Measured properties

compound, source, refractive index
"TiO2 (Pbca, brookite)", measured, 2.59
"LiNaSO4 (at 589 nm, hexagonal, along c)", measured, 1.495
"Tl2Ni(SO4)2(H2O)6 (at 589 nm, least principal value)", measured, 1.6024
CdSe (wavelength 1-8 um), measured, 2.45